Reported measurements

Ag2Se (high-naumanite, cubic, 443 K) | experimental | unit cell a = 4.993 Å
Hg0.7Cr0.3Sr2CuO4.15 | experimental | unit cell a = 3.845 Å, c = 8.683 Å
K2BaSnSe4 (trigonal, 153 K) | experimental | unit cell a = 26.444 Å, c = 7.745 Å
Nd2NiO4 (monoclinic) | experimental | unit cell a = 3.92 Å, b = 6.16 Å, c = 3.77 Å
NaCaAlF6(H2O) (pachnolite) | experimental | unit cell a = 12.117 Å, b = 10.414 Å, c = 15.68 Å
NH3B3H7 (monoclinic, 193 K) | experimental | unit cell a = 10.4 Å, b = 4.824 Å, c = 9.997 Å
YBa2Cu3O6.67 (orthorhombic) | experimental | unit cell a = 3.831 Å, b = 3.889 Å, c = 11.736 Å
Ti0.445Co0.555 (cubic TiCo) | experimental | unit cell a = 2.97 Å
Mn (Im-3m, δ, bcc) | experimental | unit cell a = 3.075 Å
Nb6Ni16Ge7 (Fm-3m, Mg6Cu16Si7 type) | experimental | unit cell a = 11.504 Å
KAlSi3O8 (sanidine) | experimental | unit cell a = 8.603 Å, b = 13.023 Å, c = 7.181 Å
Li11.6Na0.192K1.2Ca5.5Be24P24O96(H2O)38 (I23, pahasapaite (RHO)) | experimental | unit cell a = 13.781 Å
NbCo2 (P63/mmc, C36) | experimental | unit cell a = 4.74 Å, c = 15.46 Å
ZrS2 (P-3m1) | experimental | unit cell a = 3.65 Å, c = 5.82 Å
Mn1.875Fe0.75Ni0.375O4 (spinel, solid solution at the cubic-tetragonal composition boundary, 298 K) | experimental | unit cell a = 8.46 Å
Ba8Cu4.92Si5.92Ge34.57Sn0.41 (Pm-3n, polycrystal, type-I clathrate) | experimental | unit cell a = 10.664 Å